## Al2O3 (R-3c, corundum, in the basal plane)
Lab-measured results
Abbe number: 71.8

## SiO2 (amorphous, e line (F', C'), 293 K)
Lab-measured results
Abbe number: 68.4